By experiment, one obtains for Zr (Im-3m, β, bcc, for Zr-Zr) a bond length of 3.13 Å.

By experiment, one obtains for Tl2Ba2CuO5.996 (Tl-2201, tetragonal, sample with Tc 73 K, for Tl-O) a bond length of 1.984 Å.

By experiment, one obtains for Lu3Al5O12 (Al(1) site, for Al-O) a bond length of 1.939 Å.

By experiment, one obtains for KHo(PO3)4 (C2/c, monoclinic, average, 8-coordinate Ho, for Ho-O) a bond length of 2.34 Å.